Values from experiment

Si3N4 | measured | density 3.1 g/cm³
Li3PO4 (lithiophosphate) | measured | density 2.5 g/cm³
ZnAl2O4 (gahnite, specific gravity, 298 K) | measured | density 4.6 g/cm³
KCd4Ga5Se12 (hexagonal axes, rhombohedral, calculated from X-ray cell) | measured | density 5.1 g/cm³